Values from experiment

| composition | melting point [°C], measured |
|---|---|
| CsI (cubic) | 632 |
| W | 3382 |
| NH4N3 (orthorhombic) | 160 |
| FeO (stoichiometric) | 1377 |
| Ga2Te3 (cubic) | 790 |
| Pr2O3 (hexagonal) | 2200 |
| CaSiO3 (α) | 1548 |
| Al2O3 (hexagonal) | 2040 |
| P4O10 | 426 |
| Nb2O5 | 1470 |
| K2BeCl4 (congruent) | 530 |
| Fe2Ti (P63/mmc, MgZn2 type Laves phase) | 1427 |
| RbSnCl3 | 228 |
| ZrO2 (in He) | 2710 |
| LaCrO3 (perovskite, congruent) | 2430 |
| Cu3SbSe4 | 425 |
| LiNaSiO3 (orthorhombic) | 847 |
| Pb2Bi2O5 | 625 |
| MoSi2 (I4/mmm, C11b) | 2025 |
| Cs2SnP2Se6 (monoclinic, congruent) | 573 |
| IF7 (under pressure, sublimes at 1 atm) | 5.5 |
| Ti | 1665 |
| B4C (boron carbide) | 2490 |
| CrGe (incongruent (peritectic)) | 1025 |